E_g(CdGaInS4) = 2.58 eV. CdTl2SnSe4 has a band gap of around 1.39 eV. Cd3PCl3 (E_g = 2.7 eV) is a semiconductor. Cu2CdSiS4 exhibits a band gap of 2.45 eV.